Pb₂P₂S₆ ($E_g$ = 2.57 eV) is a semiconductor.

$E_g$(MgY₂S₄) = 2.38 eV.